When ZrN (cubic, 866 to 1700 K) is measured, the linear thermal expansion coefficient is 7.74 10⁻⁶/K.
Researchers measured NaAlSi3O8 (high albite, along c, 297 to 1378 K) and found that its linear thermal expansion coefficient is 5.2 10⁻⁶/K.
Researchers measured Al (polycrystal, 99.0% pure) and found that its linear thermal expansion coefficient is 24 10⁻⁶/K.
Researchers measured BeO (ceramic, 99.9% BeO) and found that its linear thermal expansion coefficient is 6.4 10⁻⁶/K.
When FeSiO3 (orthoferrosilite, along a, 297 to 1253 K) is measured, the linear thermal expansion coefficient is 11.2 10⁻⁶/K.
Researchers measured Mo (293 K) and found that its linear thermal expansion coefficient is 5.53 10⁻⁶/K.
Researchers measured Al2O3 (ceramic, 96% alumina) and found that its linear thermal expansion coefficient is 7.1 10⁻⁶/K.
When GaSb (800 K) is measured, the linear thermal expansion coefficient is 7.3 10⁻⁶/K.
When Y3Al5O12 (garnet, doped with 1 at% Nd, along [110], 273 to 523 K) is measured, the linear thermal expansion coefficient is 7.7 10⁻⁶/K.
When Ca2Th(Si8O20) (tetragonal, along c, 873 K) is measured, the linear thermal expansion coefficient is 2.6 10⁻⁶/K.
When SiC (F-43m, cubic (β), 1000 K) is measured, the linear thermal expansion coefficient is 4.5 10⁻⁶/K.
When SiC (F-43m, β, 300 to 800 K) is measured, the linear thermal expansion coefficient is 4.63 10⁻⁶/K.
When Fe2O3 (hematite, 473 K) is measured, the linear thermal expansion coefficient is 10 10⁻⁶/K.
When Cu (soft, pure, 298 K) is measured, the linear thermal expansion coefficient is 17.6 10⁻⁶/K.
Researchers measured Na (300 K) and found that its linear thermal expansion coefficient is 71.4 10⁻⁶/K.
Researchers measured Al (99.5% purity, 233 to 313 K) and found that its linear thermal expansion coefficient is 23.5 10⁻⁶/K.
When Al (423 K) is measured, the linear thermal expansion coefficient is 24 10⁻⁶/K.
Researchers measured Pd (Fm-3m, fcc (A1), 273 to 373 K) and found that its linear thermal expansion coefficient is 11.9 10⁻⁶/K.
Researchers measured CdTe (F-43m, zincblende, average) and found that its linear thermal expansion coefficient is 4.9 10⁻⁶/K.
When Be (in the basal plane, 300 K) is measured, the linear thermal expansion coefficient is 12.4 10⁻⁶/K.
When LiF is measured, the linear thermal expansion coefficient is 35 10⁻⁶/K.
When Ag (mean up to 100 C) is measured, the linear thermal expansion coefficient is 18.8 10⁻⁶/K.
Researchers measured Kr (solid, relative to length at 0 K, 75 K) and found that its linear thermal expansion coefficient is 343 10⁻⁶/K.
Researchers measured Te (P3121, A8, mean value of anisotropic coefficient) and found that its linear thermal expansion coefficient is 16.8 10⁻⁶/K.